Experimental results

- Na (Im-3m, bcc): melting point (experimental) 98 °C
- WC: melting point (experimental) 2720 °C
- Mn (>99% Mn): melting point (experimental) 1250 °C
- ZrN (face centered cubic): melting point (experimental) 2980 °C
- PbI2 (hexagonal): melting point (experimental) 400 °C
- CsThF5: melting point (experimental) 839 °C
- Te2OF10: melting point (experimental) -37 °C
- InAs: melting point (experimental) 936 °C
- NaClO3: melting point (experimental) 261 °C
- SnCl2(H2O)2: melting point (experimental) 40 °C
- NaF: melting point (experimental) 998 °C
- Pd (rounded to nearest 10 C): melting point (experimental) 1550 °C
- TlGeSe2 (incongruent): melting point (experimental) 337 °C
- NbF5: melting point (experimental) 80 °C
- K2Mo3O10: melting point (experimental) 571 °C
- Cr2O3: melting point (experimental) 2320 °C